For Sn2SbS2I3, $E_g$ = 1.5 eV.

The energy gap in NaK3Sn3Se8 amounts to about 2.2 eV.